formula	density (measured) [g/cm³]
PdAs2 (Pa-3, pyrite, calculated from the measured unit cell)	7.93
PbCrO4 (monoclinic)	6.1